For Zr3Ir, the energy gap is zero.

The conduction band of zirconium trisulfide (ZrS3) lies 2.1 eV above its valence band.